Si (acceptor, metastable configuration, for phosphorus substitutional-carbon interstitial complex (PsCi)) | measured | defect level below the conduction band 0.29 eV
ZnS (shallow donor, thermal ionisation energy, for Al) | measured | defect level below the conduction band 0.074 eV
Ge (acceptor, for Pt) | measured | defect level below the conduction band 0.2 eV
Si (acceptor, for trivacancy) | measured | defect level below the conduction band 0.075 eV
Ge (acceptor, substitutional, 2-/3-, for Cu) | measured | defect level below the conduction band 0.26 eV
Si (substitutional, electron trap, tentative assignment, for Fe) | measured | defect level below the conduction band 0.38 eV
Si (double acceptor, Zn 2-/1-, optical threshold, for Zn, 80 K) | measured | defect level below the conduction band 0.52 eV
Si (level E232, fast-diffusing, for Hf) | measured | defect level below the conduction band 0.49 eV
Si (donor, formed at 400 C, for oxygen donor) | measured | defect level below the conduction band 0.07 eV
InP (acceptor, most probable value, for Fe) | measured | defect level below the conduction band 0.58 eV
GaAs (interstitial, single donor, for Cu) | measured | defect level below the conduction band 0.07 eV
C (Fd-3m, diamond, single substitutional donor, activation energy, for N) | measured | defect level below the conduction band 1.7 eV
GaP (F-43m, donor, for Si) | measured | defect level below the conduction band 0.085 eV
Si (for cobalt-hydrogen complex CoHx) | measured | defect level below the conduction band 0.39 eV
Ge (acceptor, 2-/3-, substitutional, not corrected for capture barrier, for Ag) | measured | defect level below the conduction band 0.144 eV
Si (double acceptor, -/2- transition, Si site, for Zn) | measured | defect level below the conduction band 0.52 eV
SiC (6H, donor, for Ti(Si)-N(C) complex) | measured | defect level below the conduction band 0.6 eV
Si (for vacancy-antimony pair) | measured | defect level below the conduction band 0.46 eV
GaAs (donor, substitutional, for Ti) | measured | defect level below the conduction band 1 eV
GaN (for N vacancy-Ga vacancy complex) | measured | defect level below the conduction band 0.24 eV
Si (As-implanted tail profile, annealed 1080 °C 10 s, for vacancy complex) | measured | defect level below the conduction band 0.35 eV
Si (electron trap, for Pd) | measured | defect level below the conduction band 0.22 eV
Si (electron-irradiated, for divacancy) | measured | defect level below the conduction band 0.36 eV
Si (double donor, D0 to D+, for S) | measured | defect level below the conduction band 0.32 eV